Na2Ti2Si2O9 (lorenzenite) | measured | unit cell a = 8.66 Å, b = 14.42 Å
Pb9Sb10S23ClO0.5 (pillaite) | measured | unit cell a = 49.49 Å, b = 4.13 Å, c = 21.83 Å
Mg3Nd (Fm-3m, BiF3 type) | measured | unit cell a = 7.4 Å
Ca3(PO4)2 (R3c, β) | measured | unit cell a = 10.42 Å, c = 37.35 Å
LaRuSn3 (Pm-3n, polycrystal, Pr3Rh4Sn13 type) | measured | unit cell a = 9.77 Å
CuZn2 (danbaite) | measured | unit cell a = 7.76 Å
LiScO2 (I41/amd, tetragonal, α-LiFeO2 type) | measured | unit cell a = 4.18 Å, c = 9.32 Å
BAs (F-43m, zincblende, 298 K) | measured | unit cell a = 4.78 Å
Ga3Cs (I-4m2, Ga3Rb type) | measured | unit cell a = 6.4 Å
CeNi4In (F-43m, MgCu4Sn type) | measured | unit cell a = 7.06 Å
Sc(NO3)3(H2O)4 (monoclinic) | measured | unit cell a = 7.7 Å, b = 12.39 Å, c = 11.65 Å
YCo5 (P6/mmm, CaCu5 type) | measured | unit cell a = 4.93 Å, c = 3.99 Å